Values from experiment

Cr0.9Mo0.1 (film, 30 nm film on glass) by measurement -> unit cell a = 2.911 Å
KH (Fm-3m, NaCl type) by measurement -> unit cell a = 5.708 Å